Experimental results

In the laboratory, Ta0.75Rh0.25 (P42/mnm, σ) shows a unit cell of a = 9.904 Å, c = 5.16 Å.
According to lab measurements, SnTe (Fm-3m, NaCl type, Te-saturated, 300 K) has a unit cell of a = 6.302 Å.
According to lab measurements, Ca3NaIrO6 (R-3c, K4CdCl6 type) has a unit cell of a = 9.273 Å, c = 11.214 Å.
According to lab measurements, Ca4Al8Si28O72(H2O)24 (heulandite) has a unit cell of a = 17.71 Å, b = 17.84 Å, c = 7.46 Å.